Ca | experimental | Young's modulus 20.6 GPa
SiO2 (amorphous, silica glass, drawn fiber) | experimental | Young's modulus 73.5 GPa
TiC (bulk value) | experimental | Young's modulus 448 GPa
Sb (298 K) | experimental | Young's modulus 54.92 GPa
Al87Rh8.7Ce4.3 (amorphous) | experimental | Young's modulus 63 GPa
Al (unalloyed construction-grade aluminium) | experimental | Young's modulus 70 GPa
Pb(NbO3)2 (ceramic, poled ceramic, constant field, 298 K) | experimental | Young's modulus 29 GPa
Mo (along [111], 293 K) | experimental | Young's modulus 300 GPa
B (reinforcement, strength listed for filament form) | experimental | Young's modulus 441 GPa
PbZn0.3067Nb0.6133Ti0.08O3 (1/s11 at constant electric field, along 1 axis) | experimental | Young's modulus 11.5 GPa
Ta (bcc) | experimental | Young's modulus 188 GPa
Li0.175Zn0.65Fe2.175O4 (ceramic, spinel, sintered, not fully dense, measured density 4.50 g/cm3) | experimental | Young's modulus 113 GPa